Reported measurements

HPbBi(VO4)2(H2O)2 (I4122, at 589 nm, pottsite, along c) | lab-measured | refractive index 2.3
BaTiO3 (at 630 nm, uniaxial polymorph, in the basal plane) | lab-measured | refractive index 2.416
Ag3AsS3 (at 670.8 nm, proustite, in the basal plane, 298 K) | lab-measured | refractive index 2.979
RbTiOAsO4 (at 532 nm, least principal value, 293 K) | lab-measured | refractive index 1.8476
Na2Ti2Si2O9 (at 589 nm, lorenzenite, middle principal value) | lab-measured | refractive index 2.01
K2Zn5Fe4(SO4)12(H2O)18 (Fd-3c, at 589 nm, zincovoltaite) | lab-measured | refractive index 1.605
Ba2NaNb5O15 (at 1064 nm, least principal value, 293 K) | lab-measured | refractive index 2.17
SiO2 (at 6000 nm, quartz, in the basal plane) | lab-measured | refractive index 1.32
ZnSe (polycrystal, at 2000 nm) | lab-measured | refractive index 2.448
AlPO4 (at 2000 nm, rhombohedral, in the basal plane, 298 K) | lab-measured | refractive index 1.5034
Be2BO3(OH) (at 670 nm, hambergite, greatest principal value) | lab-measured | refractive index 1.6294
Mg2Si2O6 (Pbca, at 589 nm, enstatite (orthopyroxene), pure end-member, greatest principal value) | lab-measured | refractive index 1.659
MgSO4(H2O)7 (orthorhombic, single value listed) | lab-measured | refractive index 1.433
CaAl2Si4O12(H2O)2 (C2/c, at 589 nm, wairakite, greatest principal value) | lab-measured | refractive index 1.502
S (Fddd, at 589 nm, α, middle principal value) | lab-measured | refractive index 2.04
NaCu2(SO4)2(OH)(H2O) (at 589 nm, natrochalcite, greatest principal value) | lab-measured | refractive index 1.714
AgInSe2 (at 10000 nm, along c) | lab-measured | refractive index 2.6274
CdTe (at 3000 nm) | lab-measured | refractive index 2.7
NaBe4SbO7 (P63mc, at 589 nm, swedenborgite, in the basal plane) | lab-measured | refractive index 1.772
Pb5(PO4)3Cl (at 589 nm, in the basal plane) | lab-measured | refractive index 2.058
NaMg(SO4)(OH)(H2O)2 (at 589 nm, uklonskovite, least principal value) | lab-measured | refractive index 1.476
Sb2O4 (at 589 nm, cervantite, single value listed) | lab-measured | refractive index 2
Pb3Si2O7 (at 589 nm, barysilite, in the basal plane) | lab-measured | refractive index 2.07
BiVO4 (at 589 nm, pucherite, greatest principal value) | lab-measured | refractive index 2.51
Na2B4O7(H2O)10 (at 656 nm, borax, least principal value) | lab-measured | refractive index 1.4445
C (Fd-3m, at 10000 nm, diamond, approximate; source says most values are at 10 um) | lab-measured | refractive index 2.4
PbO (at 589 nm, massicot) | lab-measured | refractive index 2.61
As8Se92 (amorphous, glass) | lab-measured | refractive index 2.48
SiO2 (amorphous, at 589 nm, lechatelierite) | lab-measured | refractive index 1.45
CaMg0.977Ti0.023Al0.046Si1.954O6 (at 589 nm, clinopyroxene, greatest principal value) | lab-measured | refractive index 1.7
KClO4 (at 589 nm) | lab-measured | refractive index 1.47
Sb2O4 (Pna21, at 589 nm, cervantite, greatest principal value) | lab-measured | refractive index 2.1